formula	microindentation hardness (measured) [kgf/mm²]
Pd0.758Ni0.242 (film, electrodeposited from aminochloride bath, 100 g load)	270
HfSi2 (Cmcm, ZrSi2 type, 50 g load)	930
ZnGeAs2 (I-42d, chalcopyrite)	680
ZnSe	135
CoSb3 (2.2e+17 carriers per cm³, skutterudite, undoped, n-type, 298 K)	370
VN0.34 (50 g load)	1900
Mo3Si (100 g load)	1310
AgTlSe2	120
Cu3Au (ordered, 20 g load, 30 s dwell, 573 K)	133
C (amorphous, film, a-C, sputtered at 100 W)	1960
VC (Fm-3m, B1)	2900
CuAu (ordered, 20 g load, 30 s dwell, 293 K)	146
Fe0.88Ge0.12 (α solid solution, heat treated at 1000 C)	320
Al0.9892Cu0.0108 (polycrystal, solid-solution grain in air-cooled alloy, composition from hardness calibration curve, 298 K)	62
Bi12GeO20 (I23)	244
Cr3C2 (orthorhombic)	1300